composition & method & Poisson's ratio \\
\hline
Zr2WP2O12 (ceramic, sintered with MgO additive, about 97% dense) & experiment & 0.25 \\
Ba8Cu5Si25Ge16 (298 K) & experiment & 0.22 \\
CaWO4 (tetragonal, Hill average of measured adiabatic single-crystal elastic constants, 293 K) & experiment & 0.299 \\
MoSi2 (I4/mmm, tetragonal, about 95% dense, 5.991 g/cc) & experiment & 0.165 \\
TaC0.99 (polycrystal, 298 K) & experiment & 0.21 \\
W (polycrystal, annealed, commercial purity) & experiment & 0.28 \\
Mg (300 K) & experiment & 0.289 \\
RbMnF3 (Pm-3m, cubic perovskite, Hill average of single-crystal elastic constants, 295 K) & experiment & 0.283 \\